{"formula": "CeB6 (zero field, wave vectors [1/4,1/4,0] and [1/4,1/4,1/2])", "source": "measured", "magnetic order": "antiferromagnetic"}
{"formula": "Cu2MnAl (Heusler, ordered form)", "source": "measured", "magnetic order": "ferromagnetic"}
{"formula": "La(Fe0.85Al0.15)13 (amorphous)", "source": "measured", "magnetic order": "ferromagnetic"}
{"formula": "FeRh (becomes ferromagnetic at a composition-dependent temperature)", "source": "measured", "magnetic order": "antiferromagnetic"}
{"formula": "Fe2.25Mn0.75Si (powder, 4.2 K)", "source": "measured", "magnetic order": "ferromagnetic"}
{"formula": "NdAgSn (P63/mmc, CaIn2 type)", "source": "measured", "magnetic order": "antiferromagnetic"}
{"formula": "TbAl3", "source": "measured", "magnetic order": "antiferromagnetic"}
{"formula": "Co2MnSi", "source": "measured", "magnetic order": "ferromagnetic"}
{"formula": "LaCrO3 (orthorhombic perovskite, G-type ordering)", "source": "measured", "magnetic order": "antiferromagnetic"}
{"formula": "CrI3", "source": "measured", "magnetic order": "ferromagnetic"}
{"formula": "NiO (rock salt)", "source": "measured", "magnetic order": "antiferromagnetic"}
{"formula": "Cr (long-wavelength modulated, about 25 unit cells)", "source": "measured", "magnetic order": "antiferromagnetic"}
{"formula": "MnO (fcc)", "source": "measured", "magnetic order": "antiferromagnetic"}
{"formula": "Cr2S3 (R-3, β)", "source": "measured", "magnetic order": "antiferromagnetic"}
{"formula": "Pt3Fe (ordered alloy)", "source": "measured", "magnetic order": "antiferromagnetic"}
{"formula": "Cd0.2Co1.05Ti0.25Fe1.5O4 (Fd-3m, spinel)", "source": "measured", "magnetic order": "ferrimagnetic"}
{"formula": "ErCr0.62Fe0.18Al0.20B3.8", "source": "measured", "magnetic order": "antiferromagnetic"}
{"formula": "NdCo2B2 (I4/mmm, polycrystal, body-centred tetragonal)", "source": "measured", "magnetic order": "ferromagnetic"}
{"formula": "Cs2CoCl4 (quasi-1D XY chains, ordered below 0.222 K)", "source": "measured", "magnetic order": "antiferromagnetic"}
{"formula": "TbOs2Si2", "source": "measured", "magnetic order": "antiferromagnetic"}
{"formula": "CsMnCl3(H2O)2 (1.5 K)", "source": "measured", "magnetic order": "antiferromagnetic"}
{"formula": "CoF2 (tetragonal, rutile-related)", "source": "measured", "magnetic order": "antiferromagnetic"}
{"formula": "CrCl3 (monolayer)", "source": "measured", "magnetic order": "ferromagnetic"}
{"formula": "Dy (at very low temperature)", "source": "measured", "magnetic order": "ferromagnetic"}